Reported measurements

Experiment gives Dy (4p3/2, for Dy) a core-level binding energy of 297 eV.